Values from experiment

As measured, Mo is found to have a resistivity of 5.2 μΩ cm.

Mg (conductivity, pure, 673 K) was studied experimentally, and its resistivity equals 12 μΩ cm.